Task: give the experimental result for HgAl2Te4 (defect chalcopyrite or defect stannite, 298 K).
Answer: density 5.79 g/cm³

Q: What density has been measured for BaZn2Fe16O27 (W-type hexagonal ferrite)?
A: 5.37 g/cm³.

Q: What density has been measured for Li2SiO3 (298 K)?
A: 2.52 g/cm³.

Task: give the experimental result for NbB (orthorhombic, theoretical density).
Answer: density 7.6 g/cm³

Q: What density has been measured for Fe3(SO4)4(H2O)14 (roemerite)?
A: 2.17 g/cm³.

Q: What density has been measured for Cu (oxygen-free high-conductivity)?
A: 8.94 g/cm³.

Q: What density has been measured for Co(IO3)2 (298 K)?
A: 4.931 g/cm³.

Task: give the experimental result for Pb0.9823Tl0.0177 (296 K).
Answer: density 11.35 g/cm³

Q: What density has been measured for CaMnFe(PO4)2(OH)(H2O)2 (Pbca, wilhelmvierlingite, calculated from X-ray cell)?
A: 2.6 g/cm³.

Task: give the experimental result for MgF2 (sellaite, natural mineral, specific gravity).
Answer: density 3.15 g/cm³

Task: give the experimental result for MoC (hexagonal).
Answer: density 9.06 g/cm³

Q: What density has been measured for Be3Al2Si6O18 (beryl, natural gem beryl, specific gravity)?
A: 2.69 g/cm³.

Q: What density has been measured for Pt?
A: 21.51 g/cm³.

Task: give the experimental result for ThSi2 (289 K).
Answer: density 7.96 g/cm³

Task: give the experimental result for Mg(NO3)2(H2O)6 (monoclinic, 298 K).
Answer: density 1.6363 g/cm³

Task: give the experimental result for YVO4 (I41/amd, zircon).
Answer: density 4.21 g/cm³

Q: What density has been measured for KFe3(Si3AlO10)(OH)2 (annite)?
A: 3.3 g/cm³.

Q: What density has been measured for K2Cr2O7 (298 K)?
A: 2.676 g/cm³.

Task: give the experimental result for MnAl2(SO4)4(H2O)24 (apjohnite).
Answer: density 1.78 g/cm³

Q: What density has been measured for As (rhombohedral, 293 K)?
A: 5.727 g/cm³.

Task: give the experimental result for ZnO (zincite).
Answer: density 5.605 g/cm³

Q: What density has been measured for Na (293 K)?
A: 0.97 g/cm³.

Q: What density has been measured for TaC (cubic close-packed)?
A: 14.48 g/cm³.

Q: What density has been measured for AgTmTe2 (trigonal, CuScS2 type)?
A: 7.93 g/cm³.